Laboratory data

Task: give the experimental result for Fe (Im-3m, bcc, 99.99% Fe, annealed, 293 K).
Answer: heat capacity 24.5 J/(mol K)

Q: What heat capacity has been measured for MgI2 (298 K)?
A: 74.8 J/(mol K).

Task: give the experimental result for Li2B4O7 (298.15 K).
Answer: heat capacity 182.29 J/(mol K)

Q: What heat capacity has been measured for Ta?
A: 25.93 J/(mol K).

Q: What heat capacity has been measured for Lu (298 K)?
A: 26.9 J/(mol K).

Task: give the experimental result for CuI (298 K).
Answer: heat capacity 54.1 J/(mol K)

Task: give the experimental result for Rb (Im-3m, bcc, 293.15 K).
Answer: heat capacity 30.899 J/(mol K)

Task: give the experimental result for Al6Si2O13 (mullite).
Answer: heat capacity 328 J/(mol K)

Q: What heat capacity has been measured for In (mean specific heat)?
A: 27.9 J/(mol K).

Q: What heat capacity has been measured for InAs (298 K)?
A: 47.8 J/(mol K).

Task: give the experimental result for MgO (300 K).
Answer: heat capacity 40.4 J/(mol K)

Task: give the experimental result for AgCl (298 K).
Answer: heat capacity 50.76 J/(mol K)

Q: What heat capacity has been measured for NaNO2 (300 K)?
A: 66.4 J/(mol K).

Q: What heat capacity has been measured for KBr (fcc, 298 K)?
A: 52.3 J/(mol K).

Q: What heat capacity has been measured for S (β)?
A: 23.6 J/(mol K).

Task: give the experimental result for CdTiO3 (298 K).
Answer: heat capacity 98.5 J/(mol K)

Task: give the experimental result for CaSO4(H2O)2 (gypsum, mean over 0-100 C, 273 to 373 K).
Answer: heat capacity 187 J/(mol K)

Task: give the experimental result for V3Si (about 98% pure, 298 K).
Answer: heat capacity 90.52 J/(mol K)

Q: What heat capacity has been measured for Na2S?
A: 83 J/(mol K).

Q: What heat capacity has been measured for CsBr (298 K)?
A: 51.8 J/(mol K).

Q: What heat capacity has been measured for Ta (300 K)?
A: 25.03 J/(mol K).

Task: give the experimental result for AlSb (F-43m, zincblende, 298.15 K).
Answer: heat capacity 46.4 J/(mol K)

Q: What heat capacity has been measured for Si (Fd-3m, diamond, 273 to 373 K)?
A: 21.3 J/(mol K).

Q: What heat capacity has been measured for Re (293 K)?
A: 25.41 J/(mol K).